Values from experiment

Mg70Zn30 (amorphous, 293 K) | experimental | Young's modulus 35 GPa
Pd80Si20 (amorphous, 298 K) | experimental | Young's modulus 87.9 GPa
Au (polycrystal, drawn wire) | experimental | Young's modulus 84.3 GPa
SiO2 (MFI zeolite, microporous zeolite) | experimental | Young's modulus 53.9 GPa